Laboratory data

formula & method & Seebeck coefficient [μV/K] \\
\hline
Ce (273 K) & experiment & 6 \\
LaB6 (ceramic, sintered, 298 K) & experiment & -2.9 \\
SnSe (polycrystal, 3.9e+19 carriers per cm³, n-type, 2% Sb-doped, sintered nanostructured, 823 K) & experiment & -197.5 \\
Ni (1273 K) & experiment & -35.4 \\
Bi2.4Sr1.6CuO6 (oxygen content 6+delta, 180 K) & experiment & 37 \\
W (1273 K) & experiment & 20.3 \\
Bi0.36Sb1.64Te3 (R-3m, polycrystal, p-type, 2.87-3.86e19 holes per cm3 across series, melt-spun at 1000 rpm, 298 K) & experiment & 198 \\
Au (273.1 K) & experiment & 1.72 \\
Al69.7Ni20.3Co10 (decagonal quasicrystal, in the basal plane, 298 K) & experiment & 4 \\
ThC (approximate value) & experiment & -15 \\
Fe (1000 K) & experiment & 0.4 \\
TiB2 & experiment & -5.1 \\
YBa2Cu3O7 (ceramic, approximate value, 200 K) & experiment & 3 \\
Rb3C60 (298 K) & experiment & -18 \\
Hf (older Pb reference scale, 150 K) & experiment & 2.5 \\
Ag0.01Sn0.99Se (polycrystal, 3.5e+18 carriers per cm³, p-type, parallel to pressing direction, 750 K) & experiment & 344.1 \\
Mo (polycrystal, 1100 K) & experiment & 17 \\
Ba8Ga15Si31 (5.6e+20 carriers per cm³, type I clathrate, n-type, 298 K) & experiment & -65 \\
ZnO (film, 1e+18 carriers per cm³, n-type, Al-doped, c-axis oriented on Al2O3, deposited at 600 C, 300 K) & experiment & -92 \\
Tm (100 K) & experiment & -1.3 \\
Ti (orientation average, 273 K) & experiment & 4.5 \\
Sc (P63/mmc, α (hcp), relatively pure sample, 298 K) & experiment & -9.8 \\
CuAlO2 (film, 4.5e+17 carriers per cm³, p-type, DC sputtered, 60 min oxygen anneal, 298 K) & experiment & 141 \\
Sb (polycrystal, rhombohedral, 400 K) & experiment & 47 \\